Experimental results

compound & method & unit cell \\
\hline
Cs2AgBi(NO2)6 (J2_1 or related) & experiment & a = 11.21 Å \\
Ni(ClO3)2(H2O)6 (Pa-3) & experiment & a = 10.316 Å \\
ZrH1.65 (Fm-3m, CaF2 type) & experiment & a = 4.785 Å \\
EuOF (R-3m, rhombohedral) & experiment & a = 3.884 Å, c = 19.344 Å \\